Laboratory data

[measured] V3.05Si (calorimetric): Debye temperature = 340 K